[measured] Be (film, at 404.6 nm, evaporated film, possibly containing oxide or nitride): refractive index = 2.48
[measured] ZnCO3 (R-3c, at 589 nm, smithsonite, greatest principal value): refractive index = 1.848
[measured] Zn (at 265 nm, along c): refractive index = 0.2354
[measured] Cs2GeCl6 (at 589 nm): refractive index = 1.68
[measured] Mg1.32Fe0.68SiO4 (Pnma, at 589 nm, olivine, least principal value): refractive index = 1.702
[measured] Ca4Al2O6Cl2(H2O)10: refractive index = 1.55
[measured] K2CrO4 (at 589 nm, middle principal value): refractive index = 1.726
[measured] CaHPO4 (at 610 nm, monetite, triclinic, middle principal value, 298 K): refractive index = 1.616
[measured] K2Mg2(SO4)3 (at 589 nm, langbeinite): refractive index = 1.5329
[measured] KTa0.65Nb0.35O3 (at 633 nm, along c): refractive index = 2.27
[measured] K0.95Li0.05Ta0.48Nb0.52O3 (at 633 nm, tetragonal, along c, 298 K): refractive index = 2.2271
[measured] MgO (at 750 nm): refractive index = 1.7283
[measured] YAlO3 (at 1078 nm, Nd-doped): refractive index = 1.9
[measured] Ca3Fe2(SiO4)3 (at 589 nm, andradite garnet): refractive index = 1.857
[measured] InN (P63mc, at 555 nm, wurtzite, 300 K): refractive index = 2.8
[measured] Al0.2Ga0.8As (at the band-gap photon energy): refractive index = 3.64